{"formula": "Y0.9Gd1.4Yb0.7Fe4.4Al0.6O12 (film, garnet, LPE film on {111} garnet substrate, 298 K)", "source": "experimental", "saturation magnetisation [T]": 0.014}
{"formula": "Y3Fe5O12 (garnet, 0 K)", "source": "experimental", "saturation magnetisation [T]": 0.24}
{"formula": "GdCo4 (amorphous, film, annealed)", "source": "experimental", "saturation magnetisation [T]": 0.095}
{"formula": "Y3Fe5O12 (Ia-3d, garnet, 293 K)", "source": "experimental", "saturation magnetisation [T]": 0.17}
{"formula": "Ni (low-temperature limit)", "source": "experimental", "saturation magnetisation [T]": 0.64}
{"formula": "BaFe12O19 (film, M-type hexaferrite, 300 K)", "source": "experimental", "saturation magnetisation [T]": 0.46}
{"formula": "BaFe12O19 (M-type hexaferrite, platelets)", "source": "experimental", "saturation magnetisation [T]": 0.47}
{"formula": "Sm0.6Er0.4FeO3 (orthoferrite, weak net moment of canted antiferromagnet)", "source": "experimental", "saturation magnetisation [T]": 0.0083}
{"formula": "Cu2MnAl (0 K)", "source": "experimental", "saturation magnetisation [T]": 0.91}
{"formula": "Fe (commercial iron ingot, saturation induction)", "source": "experimental", "saturation magnetisation [T]": 2.2}
{"formula": "Fe7S8 (pyrrhotite)", "source": "experimental", "saturation magnetisation [T]": 0.11}
{"formula": "Tb3Fe5O12 (Ia-3d, garnet, 298 K)", "source": "experimental", "saturation magnetisation [T]": 0.02}
{"formula": "Fe50Ni30P14B6 (amorphous, 298 K)", "source": "experimental", "saturation magnetisation [T]": 1}
{"formula": "Co96Zr4 (amorphous, film, approximate)", "source": "experimental", "saturation magnetisation [T]": 1.6}
{"formula": "Fe77Al2.14Ga0.84P8.4C5B4Si2.6 (amorphous)", "source": "experimental", "saturation magnetisation [T]": 1.5}
{"formula": "La0.7Sr0.3MnO3 (298 K)", "source": "experimental", "saturation magnetisation [T]": 0.46}
{"formula": "SrFe12O19 (P63/mmc, magnetoplumbite, 293 K)", "source": "experimental", "saturation magnetisation [T]": 0.47}
{"formula": "Y1.2Ca0.75Sm0.3Tm0.75Fe4.25Ge0.75O12 (Ia-3d, film, garnet, epitaxial film, 1.62 um thick)", "source": "experimental", "saturation magnetisation [T]": 0.052}
{"formula": "CoFe2O4 (298 K)", "source": "experimental", "saturation magnetisation [T]": 0.53}
{"formula": "Ba2Zn2Fe28O46 (X-type hexaferrite, 300 K)", "source": "experimental", "saturation magnetisation [T]": 0.48}
{"formula": "BaFe12O19 (P63/mmc, magnetoplumbite, bulk value)", "source": "experimental", "saturation magnetisation [T]": 0.43}
{"formula": "CrO2 (293 K)", "source": "experimental", "saturation magnetisation [T]": 0.65}
{"formula": "Y2Fe14B (4.2 K)", "source": "experimental", "saturation magnetisation [T]": 1.5}
{"formula": "Ni3Fe (awaruite)", "source": "experimental", "saturation magnetisation [T]": 1.2}